[experimental] Mg (hexagonal, for Mg-Mg, 298 K): bond length = 3.2 Å
[experimental] Cs2LiCr(CN)6 (P4/mnc, powder, tetragonal, shorter of two distances, for Cr-C): bond length = 2 Å
[experimental] SbCl5 (equatorial, molecular solid, for Sb-Cl, 243 K): bond length = 2.3 Å
[experimental] Ca2(SiO3OH)(OH) (α-C2SH, average over silicate tetrahedra, for Si-O): bond length = 1.6 Å